Laboratory data

Al3Ti (I4/mmm, DO22, intrinsic fault on {111}, approximate) | measured | stacking-fault energy 0.1 J/m²
Al (fcc) | measured | stacking-fault energy 0.15 J/m²
Pd (298 K) | measured | stacking-fault energy 0.13 J/m²
Mg (P63/mmc, hcp, basal plane, approximate value) | measured | stacking-fault energy 0.05 J/m²